Values from experiment

By experiment, one obtains for NiO (Fm-3m, NaCl type, for Ni-O) a bond length of 2.1 Å.